Measured properties

formula & method & resistivity [μΩ cm] \\
\hline
Cu0.71Zn0.29 & experiment & 7 \\
W (77 K) & experiment & 0.61 \\
Hf & experiment & 30 \\
Pd2Si (film, beam-reacted thin film on Si, second sample set) & experiment & 39 \\
Fe (1000 K) & experiment & 89 \\
Cu & experiment & 1.7 \\
Cu (high purity, 298 K) & experiment & 1.7 \\
Zn (298 K) & experiment & 6 \\
As (273 K) & experiment & 36 \\
Ni (293 K) & experiment & 7.1 \\
Ag (bulk) & experiment & 1.6 \\
Ni3Al (polycrystal, annealed, residual resistivity 2.44 uohm cm, 300 K) & experiment & 33 \\
Al69.7Ni20.3Co10 (decagonal quasicrystal, in the basal plane, 298 K) & experiment & 303 \\
Fe (293 K) & experiment & 8.9 \\
Bi0.95Sb0.05 (approximate value, along c, 300 K) & experiment & 150 \\
Mg (conductivity, pure, 373 K) & experiment & 5.9 \\
Cu0.284Ni0.716 (30 wt% Cu, 400 K) & experiment & 45 \\
Sn (I41/amd, tetragonal, along c, 298 K) & experiment & 13 \\
WSi2 (silicide on bulk Si) & experiment & 12 \\
YBa2Cu3O7 (approximate value, oxygen content 7-delta, in the basal plane, 300 K) & experiment & 150 \\
Hf5Ge3 & experiment & 128 \\
Nd (polycrystal, 298 K) & experiment & 65 \\
Fe0.938Si0.062 (3.2 wt% Si, 298 K) & experiment & 48 \\
Ni79.5Mo2.5Fe18.0 & experiment & 55 \\